[measured] Al (polycrystal, A-95 commercial-purity aluminium): density = 2.7 g/cm³
[measured] Pb5(PO4)3Cl (pyromorphite): density = 7 g/cm³
[measured] Pt0.442Rh0.558 (298 K): density = 17 g/cm³
[measured] Cs6Th(SO4)5(H2O)3: density = 3.7 g/cm³
[measured] CaNb2O6 (Pbcn, orthorhombic, X-ray density): density = 4.8 g/cm³
[measured] Cu2(PO4)(OH) (libethenite): density = 4 g/cm³
[measured] B2O3 (amorphous, glass, relative density): density = 1.8 g/cm³
[measured] PbSO4 (Pnma, anglesite, measured specific gravity): density = 6.4 g/cm³
[measured] Ba3ZnTa2O9 (ceramic, hexagonal perovskite): density = 7.9 g/cm³
[measured] Eu (293 K): density = 5.2 g/cm³
[measured] Mg0.95Fe0.05SiO3 (orthopyroxene): density = 3.3 g/cm³
[measured] B (amorphous, 293 K): density = 2.4 g/cm³
[measured] Pt0.6969Ir0.3031 (polycrystal, annealed): density = 22 g/cm³
[measured] Lu (298 K): density = 9.8 g/cm³
[measured] Dy2O3: density = 8.1 g/cm³
[measured] EuI2 (monoclinic, 298 K): density = 5.5 g/cm³
[measured] Na6Si8O19: density = 2.5 g/cm³
[measured] Ce2O2S (hexagonal): density = 6 g/cm³
[measured] Co2O3 (cubic): density = 5.2 g/cm³
[measured] Ba2Zn2Fe12O22 (Y-type hexaferrite (Zn2Y)): density = 5.5 g/cm³
[measured] NH4VO3 (298 K): density = 2.3 g/cm³
[measured] Ba(Cu0.33Nb0.67)O3 (perovskite-type): density = 6.6 g/cm³
[measured] CaAl2O4 (monoclinic, 298 K): density = 3 g/cm³
[measured] Ca(H2PO4)2 (P-1, triclinic): density = 2.6 g/cm³